formula	band gap (lab-measured) [eV]
MgBr2	8.2